Laboratory data

Experiments find that ScH3 (metallization (gap closure), approximate) has a transition pressure of 50 GPa.
Experiment gives Sn (I4/mmm, bct (Sn-III), to bcc (Sn-IV)) a transition pressure of 46 GPa.
Experiments find that CsNO3 (between modifications I and II, 454.5 K) has a transition pressure of 0.29 GPa.
Experiments find that KHSO4 (between modifications I and II, 473.5 K) has a transition pressure of 0.2 GPa.
Experiments find that FeO (Fm-3m, polycrystal, rock-salt, to rhombohedral structure, nonstoichiometric sample) has a transition pressure of 12 GPa.
Experiment gives Hg (γ (orthorhombic), to δ (hcp), approximate, 298 K) a transition pressure of 37 GPa.
Experiment gives La (298 K) a transition pressure of 2.3 GPa.
Experiments find that H2O (ice V, to ice VI, at triple point with liquid, 273.31 K) has a transition pressure of 0.64 GPa.